Values from experiment

[experimental] SmFeO3 (Pnma, orthorhombic perovskite, with weak ferromagnetism): magnetic order = antiferromagnetic
[experimental] TlSr2YCu2O7 (1212): magnetic order = antiferromagnetic
[experimental] NdIr2 (Laves phase): magnetic order = ferromagnetic
[experimental] Dy (hexagonal, lowest-temperature phase): magnetic order = ferromagnetic
[experimental] Sr2MnReO6 (perovskite): magnetic order = ferrimagnetic
[experimental] SmMnO3 (orthorhombic): magnetic order = antiferromagnetic
[experimental] SrCoO2.5 (brownmillerite (orthorhombic)): magnetic order = antiferromagnetic
[experimental] NdCo2Si2 (collinear, below 15 K): magnetic order = antiferromagnetic
[experimental] GdVO4 (I41/amd, zircon): magnetic order = antiferromagnetic
[experimental] PrCo2Ge2 (I4/mmm): magnetic order = antiferromagnetic
[experimental] La0.45Sr0.55MnO3 (film): magnetic order = antiferromagnetic
[experimental] Na2CoAlF7 (collinear): magnetic order = antiferromagnetic
[experimental] Pr (double hexagonal): magnetic order = antiferromagnetic
[experimental] FeS (layered hexagonal): magnetic order = antiferromagnetic
[experimental] Ni0.845P0.155 (amorphous, weak homogeneous ferromagnet): magnetic order = ferromagnetic
[experimental] NiFe2O4 (spinel, collinear Néel type, 4.2 K): magnetic order = ferrimagnetic
[experimental] DyMo6S8 (Chevrel phase): magnetic order = antiferromagnetic
[experimental] CsO2 (CaC2 type): magnetic order = antiferromagnetic
[experimental] Cr (incommensurate sinusoidal structure): magnetic order = antiferromagnetic
[experimental] DyBa2Cu3O7 (rare-earth moment ordering, oxygen content near 7): magnetic order = antiferromagnetic
[experimental] La0.75Ca0.25MnO3 (ceramic, perovskite): magnetic order = ferromagnetic
[experimental] CoFe2Se4: magnetic order = ferrimagnetic
[experimental] URhGe: magnetic order = ferromagnetic
[experimental] Cr2Ge2Te6 (rhombohedral): magnetic order = ferromagnetic
[experimental] YBaMn2O6 (A-site-ordered double perovskite): magnetic order = antiferromagnetic
[experimental] CsMnCl3(H2O)2 (Pcca): magnetic order = antiferromagnetic
[experimental] CaCrO3 (Pnma, perovskite): magnetic order = antiferromagnetic
[experimental] NdVO3 (perovskite, canted): magnetic order = antiferromagnetic
[experimental] Sm2ZrS5 (powder): magnetic order = antiferromagnetic
[experimental] Tb (low temperature): magnetic order = ferromagnetic
[experimental] Ga0.963Mn0.037As (before hydrogenation): magnetic order = ferromagnetic
[experimental] Gd (ferromagnetic spiral at low temperature): magnetic order = ferromagnetic